Experimental results

| composition | core-level binding energy [eV], experimental |
|---|---|
| Pa (4f7/2, for Pa) | 360 |
| SnS2 (S 2p3/2, surface-cleaned, for S) | 161.45 |
| LiNbO3 (Mo 3d3/2, Mo4+ dopant; 0.5 mol% Mo, 7.2 mol% Zn codoped, for Mo) | 232.5 |
| MgO (film, 1s, MgO at MgO/Co interface, C 1s at 284.6 eV, for Mg) | 1303.8 |
| Cd (3d5/2, for Cd) | 405.3 |
| BaF2 (3d5/2, for Ba) | 779.7 |
| Al (2p3/2, for Al) | 72.55 |
| Si (2p3/2, C 1s reference 284.6 eV, for Si) | 99.1 |
| Mn2O3 (2p3/2, for Mn) | 642.1 |
| Pt0.8Fe0.2 ((111) face, 4f7/2, surface level, upper of two, for Pt) | 70.9 |
| W (4s, for W) | 592 |
| TiN (Ti 2p3/2, for Ti) | 455.2 |
| V (2s, for V) | 627 |
| AlN (Al 2p, for Al) | 74.4 |
| Gd2O3 (3d3/2, for Gd) | 1218 |
| Gd2(SO4)3(H2O)8 (4f, ionization energy from vacuum level, main peak, for Gd) | 17.5 |